Values from experiment

| composition | Debye temperature [K], experimental |
|---|---|
| Zr (low-temperature limit, calorimetric) | 291 |
| Nb0.63Ir0.37 | 384 |
| CuGaSe2 (extrapolated to 0 K) | 262 |
| Ne (Fm-3m, fcc) | 75 |
| Mg (mostly from low-temperature calorimetry) | 400 |
| Mg0.992Al0.008 (Gruneisen theta from resistivity, resistivity) | 314 |
| Na (Im-3m, bcc, 298 K) | 155 |
| Li (mostly from very low temperature heat capacity, calorimetric) | 344 |
| Pb (low-temperature limit, calorimetric) | 108 |
| Pu (monoclinic) | 176 |
| Au (fitted to electrical resistivity, resistivity) | 170 |
| Ti0.92Rh0.08 (cubic, calorimetric) | 290 |
| Nb (Im-3m, bcc, 298 K) | 275 |
| Zn (fitted where Cv is about half the Dulong-Petit value, calorimetric) | 234 |
| Pu0.981Ga0.019 (α' (monoclinic), correlated Debye, Pu-Pu pairs, in mixed α'-δ sample) | 159 |
| Ca | 230 |